In the laboratory, CoP (MnP type) shows a unit cell of a = 5.08 Å, b = 3.28 Å, c = 5.59 Å.
According to lab measurements, CuTb3GeSe7 (hexagonal) has a unit cell of a = 10.29 Å, c = 6.04 Å.
According to lab measurements, PtBr3 (R-3) has a unit cell of a = 22.32 Å, c = 9.03 Å.
According to lab measurements, Ta2C (hexagonal, reaction layer in SiC/Ta/SiC diffusion-bonded joint) has a unit cell of a = 3.1 Å, c = 4.93 Å.